RhBi2 (P21/c, α, arsenopyrite type, for Bi-Bi, 298 K) by measurement -> bond length 3 Å
MgO (periclase, for Mg-O) by measurement -> bond length 2.11 Å
Hg2(AsF6)2(SO2) (within Hg2 2+ cation, unpublished data, for Hg-Hg) by measurement -> bond length 2.45 Å
Na (P63/mmc, α, hcp (A3), for Na-Na, 5 K) by measurement -> bond length 3.767 Å
SnO2 (P42/mnm, rutile, the other two bonds, for Sn-O) by measurement -> bond length 2.056 Å
Be3Al2Si6O18 (P6/mcc, beryl, mean of BeO4 tetrahedron, for Be-O) by measurement -> bond length 1.654 Å
Gd2(OH)4SO4 (C2/m, powder, shortest of several distances, for Gd-O) by measurement -> bond length 2.386 Å
PbO (P4/nmm, powder, red (tetragonal), for Pb-O) by measurement -> bond length 2.317 Å
WAl5 (hP12, for W-Al) by measurement -> bond length 2.75 Å
Tl2Ba2CaCu2O8 (2212, to O2 site; Tl displaced, partly Cu-substituted, for Tl-O, 90 K) by measurement -> bond length 2.003 Å
Ti(NO3)4 (P21/c, for Ti-O) by measurement -> bond length 2.008 Å
FeSb2 (for Fe-Sb) by measurement -> bond length 2.5762 Å
Al2Te3 (defect ZnS type, for Al-Te) by measurement -> bond length 2.628 Å
LiFePO4 (Pnma, olivine, shortest P-O distance, for P-O) by measurement -> bond length 1.524 Å
B (β-rhombohedral, shortest B-B bond, between clusters (A-C), for B-B) by measurement -> bond length 1.63 Å
Ba (Im-3m, bcc, for Ba-Ba, 293 K) by measurement -> bond length 4.348 Å
Ce0.99Co4Sb9.65Ge2.51 (polycrystal, filled skutterudite, guest to mixed Sb/Ge site, for Ce-Sb) by measurement -> bond length 3.353 Å
Nb21S8 (Nb21S8 type, tI58, for Nb-Nb) by measurement -> bond length 2.82 Å
Mn7SiO12 (braunite, Mn3+ M3 site, mean of six bonds, for Mn-O) by measurement -> bond length 2.048 Å
PdCl2 (orthorhombic, infinite-chain form, for Pd-Cl) by measurement -> bond length 2.31 Å
ThMn12 (I4/mmm, ThMn12 type, for Th-Mn) by measurement -> bond length 3.15 Å
K2AlF5 (Pbcn, K2AlF5-2, bridging F(6), for Al-F, 293 K) by measurement -> bond length 1.9224 Å
Li7Si2 (Pbam, for Si-Si) by measurement -> bond length 2.383 Å
U3Si (for U-Si) by measurement -> bond length 2.93 Å